Experiments find that Al2O3 (R-3c, trigonal) has an electron mobility of 3 cm²/(V s).
Experiment gives ZnS (P63mc, wurtzite, along c, drift) an electron mobility of 165 cm²/(V s).
Experiments find that GaAs (1.1e+14 carriers per cm³, n-type, undoped, grown by liquid epitaxy, 77 K) has an electron mobility of 20000 cm²/(V s).
Experiments find that HgI2 (α, tetragonal) has an electron mobility of 100 cm²/(V s).